Laboratory data

Measurements on FeCr2O4 (polycrystal, chromite, 298 K) yield a thermal conductivity of 2.52 W/(m K).
Measurements on TiO2 (P42/mnm, rutile, 300 K) yield a thermal conductivity of 7.4 W/(m K).
By experiment, one obtains for Dy (α (hcp), 298 K) a thermal conductivity of 10.7 W/(m K).
Measurements on Cu0.706Zn0.294 (70 wt% Cu, 30 wt% Zn brass, 573 K) yield a thermal conductivity of 147 W/(m K).
Measurements on Al (293 to 373 K) yield a thermal conductivity of 238 W/(m K).
Measurements on Ag (purity above 99.98%, 83.15 K) yield a thermal conductivity of 425.66 W/(m K).
By experiment, one obtains for SiO2 (amorphous, fused quartz, 1573 K) a thermal conductivity of 1.92 W/(m K).
By experiment, one obtains for Zn (600 K) a thermal conductivity of 110 W/(m K).
By experiment, one obtains for Mg2SiO4 (ceramic, olivine, corrected to zero porosity, 873 K) a thermal conductivity of 2.98 W/(m K).
By experiment, one obtains for CaF2 (100 K) a thermal conductivity of 40 W/(m K).
By experiment, one obtains for Al (listed for metal coatings, 298 K) a thermal conductivity of 237 W/(m K).
By experiment, one obtains for BeO (ceramic, 99.9% purity) a thermal conductivity of 276 W/(m K).
Measurements on ZrO2 (ceramic, cubic) yield a thermal conductivity of 2.09 W/(m K).
By experiment, one obtains for Bi5.9Zr0.1Cu2Se3.6Cl0.4O6 (polycrystal, total, perpendicular to sintering pressure, 300 K) a thermal conductivity of 1.15 W/(m K).
Measurements on Ti (298 K) yield a thermal conductivity of 21 W/(m K).
Measurements on Dy (along c, 298 K) yield a thermal conductivity of 11.65 W/(m K).
Measurements on AgCl (Fm-3m, 250 K) yield a thermal conductivity of 1.25 W/(m K).
By experiment, one obtains for GaAs (undoped, lattice thermal conductivity) a thermal conductivity of 45 W/(m K).
By experiment, one obtains for C (Fd-3m, diamond, type I, 300 K) a thermal conductivity of 990 W/(m K).
Measurements on Sn (288 K) yield a thermal conductivity of 60.5 W/(m K).
By experiment, one obtains for Sn (pure, 273 K) a thermal conductivity of 66 W/(m K).
By experiment, one obtains for SiO2 (amorphous, fused silica, 300 K) a thermal conductivity of 1.4 W/(m K).
Measurements on SiC (300 K) yield a thermal conductivity of 260 W/(m K).
Measurements on Zr0.972Nb0.028B2 (ceramic, hot-pressed, fully dense, 0.5 wt% C sintering aid, 298 K) yield a thermal conductivity of 74 W/(m K).